Values from experiment

As measured, Ni (single crystal surface, for CO) is found to have a heat of adsorption of 111 kJ/mol.